Reported measurements

## ZnS (P63mc, wurtzite, calorimetric, 298 K)
Lab-measured results
Debye temperature: 351 K

## Ni (from low-temperature T^3 heat capacity, calorimetric)
Lab-measured results
Debye temperature: 440 K

## In
Lab-measured results
Debye temperature: 111 K

## Al2O3 (R-3c, polycrystal, corundum, elastic, 298 K)
Lab-measured results
Debye temperature: 1029 K

## V (bcc, low-temperature limit, high-purity sample, calorimetric)
Lab-measured results
Debye temperature: 397.2 K

## Pb (Fm-3m, fcc, 0 K)
Lab-measured results
Debye temperature: 102 K

## C (Fd-3m, diamond, low-temperature limit, near 0 K, calorimetric)
Lab-measured results
Debye temperature: 2230 K

## CaO (Fm-3m, rock salt, Hill average from single-crystal constants, elastic, 298 K)
Lab-measured results
Debye temperature: 674.4 K